Laboratory data

When SiC (ceramic, α) is measured, the Poisson's ratio is 0.19.
Researchers measured Al2Cu and found that its Poisson's ratio is 0.34.
Researchers measured SiC (ceramic, sintered, typical value) and found that its Poisson's ratio is 0.16.
When MgO (polycrystal, cubic, isotropic average from single-crystal data, 293 K) is measured, the Poisson's ratio is 0.175.
Researchers measured B4C (ceramic, density 2.52 g/cm3) and found that its Poisson's ratio is 0.17.
When SiC (listed among synthetic fibers, 296 K) is measured, the Poisson's ratio is 0.21.
When Ga is measured, the Poisson's ratio is 0.235.
Researchers measured Au (polycrystal, worked, 291 K) and found that its Poisson's ratio is 0.422.
When SiO2 (amorphous, silica glass, transparent silica glass) is measured, the Poisson's ratio is 0.17.
Researchers measured Pt (single crystal or bulk) and found that its Poisson's ratio is 0.39.
Researchers measured Ag (Fm-3m, polycrystal, fcc, derived from measured elastic moduli) and found that its Poisson's ratio is 0.37.
When B4C (ceramic, pressureless sintered, porosity below 2%, 22.5 mass% C (slight carbon excess)) is measured, the Poisson's ratio is 0.17.
When SrMoO4 is measured, the Poisson's ratio is 0.3.
Researchers measured Ti (α cph) and found that its Poisson's ratio is 0.32.
When Cu (polycrystal, electrolytic tough pitch, 298 K) is measured, the Poisson's ratio is 0.33.
When SiO2 (amorphous, film, thermal oxide) is measured, the Poisson's ratio is 0.2.
When TlCl0.7Br0.3 is measured, the Poisson's ratio is 0.33.
Researchers measured C (Fd-3m, diamond, indenter tip, reference value) and found that its Poisson's ratio is 0.07.
When La0.67Sr0.33MnO3 (film, epitaxially strained film, from out-of-plane/in-plane strain ratio) is measured, the Poisson's ratio is 0.42.
When Cu6Sn5 (P63/mmc, NiAs type) is measured, the Poisson's ratio is 0.32.
When CaSO4 (anhydrite) is measured, the Poisson's ratio is 0.26.
Researchers measured Cr (fully annealed bulk, 300 K) and found that its Poisson's ratio is 0.215.
When H2O (ice, 273 K) is measured, the Poisson's ratio is 0.33.
When ZrO2 (ceramic, tetragonal) is measured, the Poisson's ratio is 0.32.